Measured properties

As measured, Rb2TeBr6 (congruent) is found to have a melting point of 653 °C.